Laboratory data

Researchers measured Cu3AsS4 (I-42m) and found that its unit cell is c = 10.44 Å.

When AgCd2GaS4 (orthorhombic) is measured, the unit cell is a = 8.14 Å.

Researchers measured Sc2(MoO4)3 (powder, monoclinic, low-temperature phase, below 178 K) and found that its unit cell is a = 16.23 Å, b = 9.58 Å, c = 18.92 Å.

When Ti6Sn5 (P63/mmc, β, hexagonal) is measured, the unit cell is a = 9.22 Å, c = 5.69 Å.